Experiments find that P (red, relative to yellow phosphorus, 298 K) has a formation enthalpy of -18.41 kJ/mol.